Measured properties

SnO | measured | bulk modulus 35 GPa
Co (hexagonal) | measured | bulk modulus 190.1 GPa
SnS (alpha) | measured | bulk modulus 36.6 GPa
Au (Fm-3m, fcc) | measured | bulk modulus 173 GPa